Reported measurements

Cu2FeSnS4 (congruent) | lab-measured | melting point 864 °C
NaSn16Pb2BiTe20 (polycrystal, cubic) | lab-measured | melting point 820 °C
As2Te3 | lab-measured | melting point 362 °C
Tl2S3 (in nitrogen) | lab-measured | melting point 260 °C
SiCl2(NCO)2 | lab-measured | melting point -80 °C
Bi2O3 (δ, fluorite-structured) | lab-measured | melting point 824 °C
CS2 | lab-measured | melting point -108.6 °C
Zr5Si4 (β, congruent) | lab-measured | melting point 2250 °C
Ba4Si3Se9Br2 (hexagonal, congruent) | lab-measured | melting point 778 °C
SO3 | lab-measured | melting point 14.8 °C
Bi12SiO20 (congruent) | lab-measured | melting point 880 °C
Al2Sb2I12 (monoclinic) | lab-measured | melting point 150 °C
SrTiO3 (Pm-3m, perovskite) | lab-measured | melting point 2060 °C
TaCl5 (monoclinic) | lab-measured | melting point 216.6 °C
Hg (solid, freezing point, IPTS-68 scale) | lab-measured | melting point -38.862 °C
Cs3VF6 | lab-measured | melting point 1075 °C